[measured] Si3N4 (ceramic, commercial hot-pressed ceramic): Young's modulus = 320 GPa
[measured] Fe: Young's modulus = 196 GPa
[measured] Al (polycrystal, electrical wire): Young's modulus = 75 GPa
[measured] Hf (Voigt-Reuss-Hill average from elastic constants): Young's modulus = 143 GPa
[measured] Al2O3 (ceramic, engineering ceramic, density 3.8 g/cm3): Young's modulus = 350 GPa
[measured] VB2: Young's modulus = 577 GPa
[measured] Tl (hexagonal): Young's modulus = 8 GPa
[measured] Cu (bonded Cu-Cu): Young's modulus = 120 GPa
[measured] Ag: Young's modulus = 81 GPa
[measured] ZrC (ceramic, 98% dense, spark plasma sintered, some residual carbon): Young's modulus = 464 GPa
[measured] Pd78Cu6Si16 (amorphous, metallic glass ribbon or wire, 298 K): Young's modulus = 88 GPa
[measured] Pr: Young's modulus = 36 GPa